CaF2 (298 K) by measurement -> formation enthalpy -1214 kJ/mol
CeS (298 K) by measurement -> formation enthalpy -459.4 kJ/mol
FeO (298 K) by measurement -> formation enthalpy -265.02 kJ/mol
NbO2 (298 K) by measurement -> formation enthalpy -796.2 kJ/mol
WC (298.15 K) by measurement -> formation enthalpy -40.47 kJ/mol
Y2O3 by measurement -> formation enthalpy -1906.7 kJ/mol
PbS (Fm-3m, galena, 298 K) by measurement -> formation enthalpy -94.28 kJ/mol
ThCl4 (tetragonal, 298 K) by measurement -> formation enthalpy -1190 kJ/mol
NiBr2 (hexagonal, 298 K) by measurement -> formation enthalpy -213.8 kJ/mol
NaI (Fm-3m, rock salt (B1), 298 K) by measurement -> formation enthalpy -287.9 kJ/mol
AgBr (298 K) by measurement -> formation enthalpy -99.5 kJ/mol
CaCN2 by measurement -> formation enthalpy -351.4 kJ/mol
Al2SiO5 (sillimanite, 298.15 K) by measurement -> formation enthalpy -2585.8 kJ/mol
CaHPO4(H2O)2 (C2/c, brushite, 298 K) by measurement -> formation enthalpy -2409 kJ/mol
UN (Fm-3m, NaCl type, 298 K) by measurement -> formation enthalpy -294.8 kJ/mol
Am(OH)3 (298.15 K) by measurement -> formation enthalpy -1343.6 kJ/mol
KAlSi3O8 (sanidine, 298.15 K) by measurement -> formation enthalpy -3965.6 kJ/mol
NaAlSi2O6 (jadeite, 298 K) by measurement -> formation enthalpy -3029.9 kJ/mol
ZnO (288 K) by measurement -> formation enthalpy -353.4 kJ/mol
KCNO by measurement -> formation enthalpy -412.1 kJ/mol
NH4NO3 (ammonia niter, 298 K) by measurement -> formation enthalpy -365.43 kJ/mol
UB2 (298 K) by measurement -> formation enthalpy -164.43 kJ/mol
As2Te3 (298.15 K) by measurement -> formation enthalpy -37.656 kJ/mol
SnCl2(H2O)2 (298 K) by measurement -> formation enthalpy -945 kJ/mol
Ga2(SeO4)3 (298 K) by measurement -> formation enthalpy -1908.4 kJ/mol
In2Te3 (298.15 K) by measurement -> formation enthalpy -191.6 kJ/mol
NaAl3Si3O10(OH)2 (paragonite, Al/Si disordered, 298.15 K) by measurement -> formation enthalpy -5933 kJ/mol
Mg3N2 (298 K) by measurement -> formation enthalpy -461.8 kJ/mol
BaSiO3 (298 K) by measurement -> formation enthalpy -1597 kJ/mol
VO (Fm-3m, NaCl type) by measurement -> formation enthalpy -431 kJ/mol
Ag2FeSnSe4 (298 K) by measurement -> formation enthalpy -251.8 kJ/mol
LaAsO4 (298 K) by measurement -> formation enthalpy -1556.9 kJ/mol